Values from experiment

- Al (fcc): superconducting temperature (experimental) 1.18 K
- La1.85Sr0.15Cu0.98Ni0.02O4 (onset, oxygen content 4-y): superconducting temperature (experimental) 25 K
- BiPd (α): superconducting temperature (experimental) 3.7 K
- RuSr2GdCu2O8 (M-1212): superconducting temperature (experimental) 35 K
- Sn (white tin): superconducting temperature (experimental) 3.7 K
- Sm1.2Mo6Se8 (Chevrel phase, upper end of transition width, zero pressure): superconducting temperature (experimental) 6.83 K
- Pd3Te (Im-3m, cI2 (W type)): superconducting temperature (experimental) 0.76 K
- Ba4C60 (body-centred orthorhombic): superconducting temperature (experimental) 6.7 K
- Bi2Sr2Ca2Cu3O10 (2223, approximate value): superconducting temperature (experimental) 110 K
- Nb3Al (Pm-3n, A15): superconducting temperature (experimental) 18.5 K
- Nb0.222U0.778 (γ): superconducting temperature (experimental) 1.98 K
- Fe1.05Se0.2Te0.8: superconducting temperature (experimental) 10 K
- Ti0.6490Nb0.3435Mn0.0075 (Im-3m, bcc, transition midpoint; beta-annealed and quenched): superconducting temperature (experimental) 8.7 K
- GaLa3: superconducting temperature (experimental) 5.84 K
- Rb3C60 (powder, pressed powder, 40-50% diamagnetic shielding fraction): superconducting temperature (experimental) 29 K
- Eu(Rh0.85Ru0.15)4B4 (I41/acd, LuRu4B4 type): superconducting temperature (experimental) 1.5 K
- Ti0.3Nb0.65Ta0.05 (cold-drawn wire): superconducting temperature (experimental) 9.8 K
- Nb3Ge (Pm-3n, film, A15, onset, sputtered, nearly stoichiometric): superconducting temperature (experimental) 23 K
- Na2Ba6Si46 (clathrate): superconducting temperature (experimental) 4 K
- BiSr2CaCu2O7 (tetragonal, maximum reported Tc): superconducting temperature (experimental) 102 K
- (V0.938Nb0.062)3Ga (Pm-3n, Cr3Si type): superconducting temperature (experimental) 13.5 K
- Ta5Mo25W15Re35Ru20 (P42/mnm, σ): superconducting temperature (experimental) 6.1 K
- TlMo6Se8 (Chevrel (PbMo6S8 type)): superconducting temperature (experimental) 12.2 K
- Bi2K: superconducting temperature (experimental) 3.58 K
- Mo0.59C0.41 (Fm-3m, polycrystal, alpha-MoC1-x, B1 (NaCl type), onset; contains a little eta-MoC1-x): superconducting temperature (experimental) 12.3 K
- TiN (Fm-3m, NaCl type): superconducting temperature (experimental) 4.8 K
- V0.5Ti0.45Zr0.05 (polycrystal, bcc, as cast): superconducting temperature (experimental) 7 K
- Ag0.13Zn0.87: superconducting temperature (experimental) 0.1 K
- Zr75Rh25 (amorphous): superconducting temperature (experimental) 4.3 K
- Mo (film, approximate value): superconducting temperature (experimental) 5 K
- NbN (film, sputtered on MgO at 775 C, over 200 nm thick): superconducting temperature (experimental) 17 K
- HgBa2Ca3Cu4O10 (Hg-1234, onset, annealed in oxygen flow at 300 C, underdoped): superconducting temperature (experimental) 119 K